Experiments find that Na2Ce2Ba6(PO4)6FCl (P-3, kuannersuite-(Ce)) has a unit cell of a = 9.91 Å, c = 7.403 Å.

Experiment gives Pu2C3 (bcc) a unit cell of a = 8.129 Å.

Experiment gives Ge (P43212, γ, tP12, metastable, decompressed from high pressure) a unit cell of a = 5.93 Å, c = 6.98 Å.

Experiment gives HCl (II (orthorhombic), 92.4 K) a unit cell of a = 5.082 Å, b = 5.41 Å, c = 5.826 Å.

Experiments find that Na6ZnTi4Si8O28(H2O)4 (kukisvumite) has a unit cell of a = 28.889 Å, b = 8.604 Å, c = 5.215 Å.

Experiments find that Ag2BaGeSe4 (orthorhombic) has a unit cell of c = 8.253 Å.

Experiment gives AlN (film, hexagonal, single-crystal film) a unit cell of a = 3.112 Å, c = 4.982 Å.

Experiments find that Pb(Zr0.52Ti0.48)O3 (P4mm, powder, tetragonal, nominal composition, coexisting with rhombohedral phase, 298 K) has a unit cell of a = 4.04 Å, c = 4.11 Å.

Experiments find that PdSi (MnP type) has a unit cell of a = 6.133 Å, b = 5.599 Å, c = 3.381 Å.

Experiment gives K3Ti8O17 a unit cell of a = 15.68 Å, b = 3.809 Å, c = 12.06 Å.

Experiments find that AgGaSiSe4 (orthorhombic) has a unit cell of a = 62.905 Å, b = 7.115 Å, c = 12.376 Å.

Experiments find that Au has a unit cell of a = 4.078 Å.

Experiment gives CaZrO3 (orthorhombic perovskite type) a unit cell of a = 5.587 Å, b = 8.008 Å, c = 5.758 Å.

Experiment gives Cs8Sn10O4S20(H2O)13 (monoclinic) a unit cell of a = 15.909 Å, b = 21.256 Å, c = 18.557 Å.

Experiment gives Mn1.5Cr(CN)6 (powder, Prussian blue type, fcc, hydrated) a unit cell of a = 10.787 Å.

Experiments find that Bi2Sr2CaCu2O8 (orthorhombic Bi-2212) has a unit cell of b = 5.411 Å.